Measurements on Mn (highest-purity specimen, 300 K) yield a thermal conductivity of 8 W/(m K).

By experiment, one obtains for C (diamond, natural) a thermal conductivity of 2000 W/(m K).

Measurements on Pb (99.998%, 300 K) yield a thermal conductivity of 35 W/(m K).

By experiment, one obtains for Nb (873 K) a thermal conductivity of 65.3 W/(m K).

Measurements on W (1600 K) yield a thermal conductivity of 109 W/(m K).

Measurements on Zn yield a thermal conductivity of 110.1 W/(m K).

Measurements on Pt (373 K) yield a thermal conductivity of 72.51 W/(m K).

By experiment, one obtains for ZrO2 (ceramic, tetragonal, yttria-stabilised (Y-TZP)) a thermal conductivity of 3 W/(m K).

Measurements on Er (300 K) yield a thermal conductivity of 14.3 W/(m K).

By experiment, one obtains for Dy2Zr2O7 (ceramic, fluorite, corrected to full density, 293 K) a thermal conductivity of 1.46 W/(m K).

By experiment, one obtains for MgO (ceramic, dense) a thermal conductivity of 41.87 W/(m K).

Measurements on Cu (573 K) yield a thermal conductivity of 369 W/(m K).

Measurements on Cu (600 K) yield a thermal conductivity of 383 W/(m K).

By experiment, one obtains for Mo (300 K) a thermal conductivity of 139.8 W/(m K).

By experiment, one obtains for Ba8Ga14Si31 (2.3e+21 carriers per cm³, type I clathrate, lattice part, 298 K) a thermal conductivity of 1.1 W/(m K).

By experiment, one obtains for Zr (343 K) a thermal conductivity of 22.7 W/(m K).